Values from experiment

## H1.7MoO3 (red monoclinic, approximate value, x about 1.7, for H)
Experimental results
activation energy of diffusion: 22 kJ/mol